Laboratory data

Measurements on Y1.2Mo6Se8 (Chevrel) yield a superconducting temperature of 6.2 K. Measurements on Mg(B0.9802C0.0198)2 (polycrystal, magnesium stearate doped tape, C content estimated from a axis, minor MgO) yield a superconducting temperature of 36 K. By experiment, one obtains for Bi a superconducting temperature of 0.00053 K. By experiment, one obtains for NaAlSi (P4/nmm, anti-PbFCl type) a superconducting temperature of 7 K. Measurements on YBa2Cu3O7 yield a superconducting temperature of 92 K. By experiment, one obtains for Fe1.01Se a superconducting temperature of 9 K. By experiment, one obtains for La1.7Tm0.1Sr0.2CuO4 (onset, nominal oxygen content) a superconducting temperature of 35 K. Measurements on Mo0.2Re0.2Ru0.2Ir0.2Pt0.2 (polycrystal, hcp, 50% resistive transition) yield a superconducting temperature of 1.1 K. By experiment, one obtains for Tl2Ba2CuO6 (Tl-2201, nominal formula) a superconducting temperature of 95 K. By experiment, one obtains for K0.4Ba0.6BiO3 a superconducting temperature of 30 K. By experiment, one obtains for MoC (cubic, rapidly quenched from the melt) a superconducting temperature of 13 K. Measurements on In (at 1 atm) yield a superconducting temperature of 3.4 K. By experiment, one obtains for HgBa2CuO4 (tetragonal) a superconducting temperature of 97 K. By experiment, one obtains for LaBa2Cu3O7 (polycrystal, approximate) a superconducting temperature of 94 K. Measurements on Zr0.2Nb0.8 (approximate value, maximum of alloy system) yield a superconducting temperature of 11 K. By experiment, one obtains for NbN a superconducting temperature of 16 K. Measurements on Mo80P10B10 (amorphous) yield a superconducting temperature of 9 K. Measurements on V (crystalline element) yield a superconducting temperature of 5.4 K. By experiment, one obtains for Tl2Ba2CaCu2O8 (2212, oxygen deficient) a superconducting temperature of 83 K. Measurements on TlBa2CaCu2O7 yield a superconducting temperature of 82 K. Measurements on DyBa2Cu3O7 (nominal O7) yield a superconducting temperature of 91 K. Measurements on PdH (approximate maximum, H-implanted at liquid He temperature, H/Pd about 1) yield a superconducting temperature of 9 K. Measurements on Ti3Au (Pm-3n, A15, highest reported at stoichiometric composition) yield a superconducting temperature of 1 K. By experiment, one obtains for YBa2Cu3O7 (film, c-axis CVD film on SrTiO3, offset of transition) a superconducting temperature of 89 K. Measurements on TiC (Fm-3m, rock salt) yield a superconducting temperature of 1.1 K. By experiment, one obtains for SrTiO3 (perovskite, approximate, degenerate semiconductor, depends on carrier concentration) a superconducting temperature of 0.3 K. Measurements on YBa2Cu3O7 (1-2-3, orthorhombic, approximate) yield a superconducting temperature of 93 K. Measurements on Ru2Y (P63/mmc, C14) yield a superconducting temperature of 1.5 K. By experiment, one obtains for Y2Ba4Cu7O15 (Cmmm, maximum value) a superconducting temperature of 93 K. By experiment, one obtains for YBa2Cu3O7 (polycrystal, orthorhombic, transition midpoint) a superconducting temperature of 92 K. By experiment, one obtains for Bi2Sr2Ca2Cu3O10 (2223, approximate) a superconducting temperature of 110 K. Measurements on Nb2PdS5 (C2/m, polycrystal, approximate, resistive drop) yield a superconducting temperature of 6 K.